Laboratory data

- Fe3C (Pnma, cementite, 298 K): heat capacity (experimental) 105.9 J/(mol K)
- C (graphite, 298 K): heat capacity (experimental) 8.65 J/(mol K)
- CuFeS2 (chalcopyrite, 288 to 372 K): heat capacity (experimental) 99.12 J/(mol K)
- C (diamond, 300 K): heat capacity (experimental) 5.84 J/(mol K)
- NbC0.769 (300 K): heat capacity (experimental) 34.51 J/(mol K)
- TaB2.11 (polycrystal, zone-refined, single phase, 299.73 K): heat capacity (experimental) 49.88 J/(mol K)
- Au (Fm-3m, fcc, 298 K): heat capacity (experimental) 25.37 J/(mol K)
- Cr (293 K): heat capacity (experimental) 23.8 J/(mol K)
- ThN (298 K): heat capacity (experimental) 45.2 J/(mol K)
- Mg2Al4Si5O18 (ceramic, cordierite, 303 K): heat capacity (experimental) 502 J/(mol K)
- Y (α, 298 K): heat capacity (experimental) 26.5 J/(mol K)
- Ni (99.9% pure, 293 K): heat capacity (experimental) 26.17 J/(mol K)